Measured properties

V (Im-3m, bcc) was studied experimentally, and its Vickers hardness equals 125 kgf/mm².